Measured properties

composition	diffusion prefactor D0 (measured) [cm²/s]
Ni (bulk diffusion, for C)	2.4819
Ni (Fm-3m, polycrystal, fcc, for Ni, 1315 to 1677 K)	1.9
GaAs (for Mg, 1013 to 1297 K)	0.023
PbSe (1e+18 carriers per cm³, for In)	9e-05
NiO (for Co, 1358 to 1922 K)	0.00912
Al0.5849Zn0.4151 (polycrystal, for Zn, 585 to 782 K)	0.229
Ni (for Ag)	8.9
Cu0.795Zn0.205 (α-brass, for Zn, 1043 to 1193 K)	0.093
Al (for Mg, 598 to 923 K)	0.0623
W (for Os, 2105 to 2928 K)	0.64
Zr (Im-3m, β (A2, cI2), for Zr, 1167 to 1476 K)	2.1e-05
Ce (Fm-3m, γ (fcc, A1), for Ce, 801 to 965 K)	0.55
U (Im-3m, γ, for Mn)	0.00018
Si (interstitial O, for O, 603 to 1523 K)	0.17
Zr0.84Mg0.16O1.84 (for O, 1323 to 1573 K)	0.0001
Zr0.902Nb0.098 (for Zr, 1173 to 1473 K)	0.0004
GaAs (for Sn, 1173 to 1423 K)	8e-06
LaPO4 (P21/c, monazite, 3He, synthetic, proton-bombarded, 694 um grain, for He)	200
Fe0.482Cr0.518 (for Fe, 1273 to 1473 K)	16.6
Fe (Fm-3m, γ, for Ni)	0.44
UO2 (polycrystal, for Pm, 1393 to 1683 K)	3.5e-06
TiN (Fm-3m, polycrystal, rock-salt, chemical diffusion, for N, 1473 to 1723 K)	0.58
Sn (for Hg, along c)	7.5
Si (neutral vacancy term, for P)	3.85
Fe2O3 (R-3c, hematite, 4He, natural, radius 200 um, for He)	0.000334
Cu (chemical diffusion, 2 wt% Co, for Co, 800 to 1073 K)	5.7
Fe (Im-3m, α, δ, ferromagnetic state, for Ni, 873 to 953 K)	1.4
Fe3O4 (magnetite, average composition Fe2.993O4, for Fe)	5.2
GaAs (film, donor Si, delta-doped layer on (001), SiN-capped anneal, for Si, along [001], 1023 to 1223 K)	0.00346
Ge (for Ge)	12
Pd (Fm-3m, fcc, for H)	0.0043
Si (interstitial oxygen, for O, 623 to 1573 K)	0.13